compound	refractive index (measured)
Ag2CO3(NH3)4(H2O) (at 589 nm, greatest principal value)	1.7